Experimental results

NaCl (Fm-3m, NaCl structure, 298 K) by measurement -> zone-centre TO phonon 161 cm⁻¹